Measurements on TiO2 (undoped) yield a band gap of 3.0 eV.

Measurements on Ag2S (P21/c, α, monoclinic, approximate, 298 K) yield a band gap of 1.1 eV.

By experiment, one obtains for Rb2Sn2S8 (β, orthorhombic) a band gap of 2.1 eV.

By experiment, one obtains for SiC (21R, indirect, exciton energy gap (exciton binding energy not added), low temperature, optical absorption and luminescence) a band gap of 2.9 eV.

By experiment, one obtains for CuSbSe2 (direct, p-type) a band gap of 1.1 eV.

Measurements on ZnO (direct, from optical data) yield a band gap of 3.4 eV.

Measurements on GaAs (F-43m, zincblende, intrinsic) yield a band gap of 1.5 eV.

Measurements on InP (at 0 or 4 K, 4 K) yield a band gap of 1.4 eV.

Measurements on Ga0.515In0.485P (lattice matched to GaAs) yield a band gap of 1.9 eV.

Measurements on AgAlTe2 (chalcopyrite, direct, 298 K) yield a band gap of 2.3 eV.

Measurements on InN (P63mc, wurtzite, direct, 300 K) yield a band gap of 0.6 eV.

Measurements on ZnS (P63mc, wurtzite, direct, 298 K) yield a band gap of 3.8 eV.

By experiment, one obtains for VI3 a band gap of 0.7 eV.

By experiment, one obtains for Pb2GeS4 (α, monoclinic) a band gap of 2.3 eV.

Measurements on AlSb (F-43m, zincblende, indirect, 298 K) yield a band gap of 1.6 eV.

Measurements on BaSe (Fm-3m, NaCl type, indirect, X conduction band to Gamma valence band, 2 K) yield a band gap of 3.4 eV.